Values from experiment

By experiment, one obtains for YMnO3 (hexagonal, approximate) a spontaneous polarisation of 6 μC/cm².